Experimental results

Fe3O4 (Fd-3m, spinel) by measurement -> heat capacity 151 J/(mol K)
TaB2 (P6/mmm, AlB2 type) by measurement -> heat capacity 48.12 J/(mol K)
Al2O3 (sapphire, 300 K) by measurement -> heat capacity 76.5 J/(mol K)
Ca (fcc) by measurement -> heat capacity 24.8 J/(mol K)
P (red, mean over range, 288 to 371 K) by measurement -> heat capacity 22 J/(mol K)
CeO2 (Fm-3m, fluorite) by measurement -> heat capacity 66.9 J/(mol K)
Tb (P63/mmc, α, close-packed hexagonal, 298 K) by measurement -> heat capacity 28.89 J/(mol K)
In (tetragonal, 293 K) by measurement -> heat capacity 27.3 J/(mol K)
Cr (Im-3m, bcc, 298 K) by measurement -> heat capacity 23.9 J/(mol K)
Cd (room temperature or 0-100 C mean) by measurement -> heat capacity 25.9 J/(mol K)
Mn3O4 (hausmannite, 298 K) by measurement -> heat capacity 142.02 J/(mol K)
MoCl4 (α, 298.15 K) by measurement -> heat capacity 118.3 J/(mol K)
PrO2 (298.15 K) by measurement -> heat capacity 72.93 J/(mol K)
RuO2 (298 K) by measurement -> heat capacity 56.52 J/(mol K)
Al2O3 (corundum, 298 K) by measurement -> heat capacity 79.01 J/(mol K)
Au (300 K) by measurement -> heat capacity 25.41 J/(mol K)
Fe0.947O (wüstite, 298 K) by measurement -> heat capacity 48.12 J/(mol K)
S (α, mean over 0-100 C, 273 to 373 K) by measurement -> heat capacity 23.4 J/(mol K)
Rb (293 K) by measurement -> heat capacity 29.7 J/(mol K)
SiB4 by measurement -> heat capacity 74.6 J/(mol K)
Ir (298.15 K) by measurement -> heat capacity 25.52 J/(mol K)
Au (Fm-3m, fcc, 293 K) by measurement -> heat capacity 25.2 J/(mol K)
(NH4)3ScF6 (298 K) by measurement -> heat capacity 376.6 J/(mol K)
NiO (296.68 K) by measurement -> heat capacity 44.16 J/(mol K)